Measured properties

Task: give the experimental result for Pb (Fm-3m, fcc, native lead).
Answer: density 11.37 g/cm³

Task: give the experimental result for MgB4O7(H2O)9 (hungchaoite).
Answer: density 1.7 g/cm³

Task: give the experimental result for Se (grey, trigonal).
Answer: density 4.82 g/cm³

Q: What density has been measured for Ir(NH3)5Cl3 (orthorhombic, 288.65 K)?
A: 2.681 g/cm³.

Task: give the experimental result for BaFe18O27 (W-type hexagonal ferrite).
Answer: density 5.32 g/cm³

Q: What density has been measured for Ba0.995La0.00333TiO3 (powder, tetragonal, X-ray density)?
A: 6 g/cm³.

Task: give the experimental result for Ba2S3 (I41md, X-ray density).
Answer: density 4.13 g/cm³

Q: What density has been measured for CaAl2O4 (orthorhombic)?
A: 2.98 g/cm³.

Q: What density has been measured for RhGe (experimental, not X-ray)?
A: 9.7 g/cm³.

Task: give the experimental result for U (approximate value).
Answer: density 19.05 g/cm³

Task: give the experimental result for AgCl (Fm-3m, rock salt, X-ray, 293 K).
Answer: density 5.589 g/cm³

Q: What density has been measured for Al2O3 (R-3c, corundum, synthetic colour-change sapphire, lightly doped)?
A: 3.99 g/cm³.

Q: What density has been measured for Bi4Si3O12 (eulytite, 298 K)?
A: 6.6 g/cm³.

Task: give the experimental result for Fe0.950Ni0.050 (α (bcc)).
Answer: density 7.88 g/cm³

Q: What density has been measured for FeS2 (Pnnm, marcasite, given as specific gravity)?
A: 4.88 g/cm³.

Q: What density has been measured for Ni (given as specific gravity)?
A: 8.89 g/cm³.